Cu0.990Zn0.010 (99 wt% Cu, 300 K) | experimental | resistivity 2 μΩ cm
W (291 K) | experimental | resistivity 5.6 μΩ cm
Re (hcp, 293 K) | experimental | resistivity 19 μΩ cm
Na (printed as conductivity, 293 K) | experimental | resistivity 4.7 μΩ cm
Ni0.716Cu0.284 (fcc solid solution) | experimental | resistivity 48 μΩ cm
Al (polycrystal, commercial-purity grade A5) | experimental | resistivity 2.7 μΩ cm
VO2 (rutile or MoO2 type, metallic phase above 340 K, 370 K) | experimental | resistivity 500 μΩ cm
Cu0.480Ni0.520 (50 wt% Cu, 273 K) | experimental | resistivity 50 μΩ cm
Sn (293 K) | experimental | resistivity 11 μΩ cm
Mg (polycrystal, 99.80% Mg purity, 293 K) | experimental | resistivity 4.5 μΩ cm
Sn (given as conductivity, 298 K) | experimental | resistivity 11 μΩ cm
Ni (polycrystal, 78.2 K) | experimental | resistivity 0.55 μΩ cm